Laboratory data

| formula | shear modulus [GPa], experimental |
|---|---|
| Zn (polycrystal, hcp) | 36 |
| Ti (P63/mmc, polycrystal, α, commercially pure) | 46 |